Laboratory data

| compound | second-harmonic coefficient [pm/V], lab-measured |
|---|---|
| AgGaGeS4 (d31) | 15 |
| LiInS2 (at 10600 nm, d33, relative to GaAs d14) | 15.8 |
| LiInS2 (d31) | 7.2 |
| LiNbO3 (at 1064 nm, d31) | -4.3 |
| LiNbO3 (R3c, d22, stoichiometric) | 2.46 |
| HIO3 (at 1152.6 nm, α, d14) | 4.8 |
| RbTiOPO4 (d15) | 2 |
| K3Li2Nb5O15 (at 1064.2 nm, d31) | 7 |
| NH4H2PO4 (at 694.3 nm, tetragonal, d36) | 0.487 |
| LiInSe2 (at 2800 nm, d31, relative to d36 of AgGaS2) | 10.4 |
| CsH2AsO4 (d36) | 0.402 |
| LiIO3 (P63, d33) | 4.5 |
| CdS (at 1313 nm, d15) | 8.8 |
| ZnTe (at 1058 nm, d36) | 89.6 |
| MgBaF4 (at 1064 nm, d31, relative to d36 of KDP) | 0.022 |
| AgGaSe2 (d36) | 39 |
| LiInS2 (d24, for mid-IR use) | 5.9 |
| BaTiO3 (at 1060 nm, tetragonal, d15, rescaled to newer KDP d36) | 13.7 |
| BaTiO3 (d33) | 6.4 |
| LiIO3 (at 1064 nm, d14) | 0.31 |
| BaB2O4 (at 1064 nm, β, d22, absolute value) | 2.1 |
| Ba2NaNb5O15 (at 1060 nm, d15) | -13.2 |
| SbTaO4 (at 1058 nm, d32) | 4.1 |
| NH4H2PO4 (d14) | 0.503 |